formula, source, unit cell
Co3(NH3)8(OH)2(NO2)2(CN)2(ClO4)3(NaClO4)(H2O)2, lab-measured, "a = 14.114 Å, b = 7.864 Å, c = 14.843 Å"
Mn2(SeO3)3(H2O)3, lab-measured, "a = 7.751 Å, b = 10.33 Å, c = 13.429 Å"
"RhSm (Pm-3m, CsCl type, 298 K)", lab-measured, a = 3.466 Å
TiO2 (brookite), lab-measured, "a = 5.44 Å, b = 9.2 Å, c = 5.14 Å"
MoO2, lab-measured, "a = 5.61 Å, b = 4.84 Å, c = 5.53 Å"
Nd2AlO3N (tetragonal), lab-measured, c = 12.52 Å
"Al70.8Ni20Co9.2 (decagonal quasicrystal, basic Ni-rich, rounded period along tenfold axis, along c)", lab-measured, c = 4 Å
V2PC, lab-measured, "a = 3.08 Å, c = 10.91 Å"
"BaNH (Fm-3m, NaCl type)", lab-measured, a = 5.84 Å
"Sc2CrRh5B2 (P4/mbm, 298 K)", lab-measured, "a = 9.352 Å, c = 3.063 Å"
"InAs (F-43m, zincblende)", lab-measured, a = 6.036 Å
"NH4Sm(SO4)2(H2O)4 (powder, monoclinic)", lab-measured, "a = 6.574 Å, b = 18.842 Å, c = 8.736 Å"
Fe2(SO4)3(H2O)11 (quenstedtite), lab-measured, "a = 6.184 Å, b = 23.6 Å, c = 6.539 Å"
"TbFe2Si2 (I4/mmm, ThCr2Si2 type)", lab-measured, "a = 3.921 Å, c = 9.953 Å"
"AmF3 (P63/mmc, LaF3 type (tysonite))", lab-measured, "a = 4.067 Å, c = 7.225 Å"
PbZr0.52Ti0.48O3 (tetragonal), lab-measured, "a = 4.04 Å, c = 4.15 Å"
"HoRh (Pm-3m, CsCl type)", lab-measured, a = 3.387 Å
"BiY0.85Eu0.15InNbO7 (Fd-3m, powder, cubic pyrochlore, 298 K)", lab-measured, a = 10.57 Å
"Ag2CdGeS4 (orthorhombic, Pmn2_1)", lab-measured, b = 6.831 Å
"(NH4)2SO4 (mascagnite (arcanite type), 298 K)", lab-measured, "a = 7.782 Å, b = 5.993 Å, c = 10.636 Å"
WSi2 (tetragonal), lab-measured, "a = 3.212 Å, c = 7.88 Å"
Sm6NiGe2S14 (hexagonal), lab-measured, a = 9.964 Å
Na2Ga2Sb3 (orthorhombic), lab-measured, "b = 4.283 Å, c = 7.236 Å"
"Gd (P63/mmc, hcp, along c)", lab-measured, c = 5.781 Å
"Ca2SiO4 (α'L, high-temperature polymorph, Pn21a setting)", lab-measured, "a = 11.18 Å, b = 18.98 Å, c = 6.85 Å"
"VFe2Ge (Fm-3m, MnCu2Al type)", lab-measured, a = 5.774 Å
CrCl3, lab-measured, "a = 6 Å, c = 17.3 Å"
"Hg0.9Mo0.1Ba2CuO4.2 (powder, 1201)", lab-measured, "a = 3.875 Å, c = 9.435 Å"
"Mo2N (cubic B1, N-rich end of homogeneity range)", lab-measured, a = 4.169 Å
"Co21U2B6 (Fm-3m, Cr23C6 type (tau))", lab-measured, a = 10.62 Å
"CaAl2Si2O8 (β, orthorhombic)", lab-measured, "a = 8.224 Å, b = 4.836 Å, c = 8.606 Å"
"Cu0.644In0.356 (P63/mmc, η, NiAs type)", lab-measured, "a = 4.277 Å, c = 5.249 Å"